Experiments find that UAs0.6Se0.4 has a Néel temperature of 134 K.

Experiments find that UGeSe (I4/mmm, powder, UGeTe type) has a Néel temperature of 40 K.

Experiments find that Ca3Fe2(SiO4)3 (Ia-3d, garnet) has a Néel temperature of 12 K.

Experiments find that YFe0.6Mn0.4O3 has a Néel temperature of 370 K.

Experiment gives TbAs (powder, cubic) a Néel temperature of 10.5 K.

Experiment gives Cr0.963Al0.037 a Néel temperature of 338 K.

Experiments find that LaFeAsO0.49H0.51 has a Néel temperature of 89 K.

Experiments find that MnF2 (P42/mnm, rutile) has a Néel temperature of 67.33 K.